Take the energy gap of Ga₄B₂O₉ to be 4.46 eV.

Sr₂GeGa₂S₆O exhibits an energy gap of 3.15 eV.